Measurements on Au3Sb4Y3 (I-43d, directly measured density) yield a density of 9.35 g/cm³. By experiment, one obtains for VO (Fm-3m, NaCl structure, X-ray density assuming full site occupancy) a density of 6.5 g/cm³. By experiment, one obtains for V a density of 5.96 g/cm³. Measurements on CdS (greenockite, specific gravity of mineral) yield a density of 4.9 g/cm³. By experiment, one obtains for Pt (printed as specific gravity) a density of 21.45 g/cm³. By experiment, one obtains for Na1.44K0.52Ti4(OH)2.04O1.96(SiO4)3(H2O)6 (R3m, ivanyukite-Na-T, X-ray density) a density of 2.384 g/cm³. By experiment, one obtains for FeOOH (Pnma, α, goethite) a density of 4.2 g/cm³. Measurements on KPb(BP2O8) (I-42d, calculated from X-ray cell) yield a density of 4.185 g/cm³. Measurements on SiO2 (amorphous, fused silica, Corning 7940) yield a density of 2.205 g/cm³. By experiment, one obtains for La0.77B6 (metal-deficient limit of homogeneity range) a density of 3.98 g/cm³. Measurements on CdCO3 (R-3c, otavite, from X-ray cell) yield a density of 5.024 g/cm³. Measurements on KHSO4 (293 K) yield a density of 2.35 g/cm³. By experiment, one obtains for TeBr4 (monoclinic, X-ray density) a density of 4.33 g/cm³. By experiment, one obtains for CoSeO4(H2O)5 (triclinic, 298 K) a density of 2.51 g/cm³. By experiment, one obtains for NiAs (P63/mmc, niccolite, 298 K) a density of 7.775 g/cm³. By experiment, one obtains for AgGaGe5Se12 (orthorhombic, calculated from X-ray cell) a density of 4.731 g/cm³.